Ag was studied experimentally, and its heat of fusion equals 12 kJ/mol.

As measured, Xe (solid) is found to have a heat of fusion of 2.3 kJ/mol.

NaNO3 was studied experimentally, and its heat of fusion equals 16 kJ/mol.

Ga (orthorhombic) was studied experimentally, and its heat of fusion equals 5.6 kJ/mol.

As measured, K is found to have a heat of fusion of 2.3 kJ/mol.

As measured, RbF (cubic) is found to have a heat of fusion of 23 kJ/mol.

As measured, V is found to have a heat of fusion of 21 kJ/mol.

K2HPO4(H2O)6 (congruent melting) was studied experimentally, and its heat of fusion equals 31 kJ/mol.